Band gap
- LuNiBC: 0 eV
- UB₂C: 0 eV